Laboratory data

[lab-measured] Co5(OH)9Cl (green cobalt hydroxychloride, double-layer structure, disordered interlayer): unit cell = a = 3.13 Å
[lab-measured] CrS1.17 (P63/mmc, NiAs type, S-rich phase boundary, about 54 at.% S): unit cell = a = 3.45 Å, c = 5.76 Å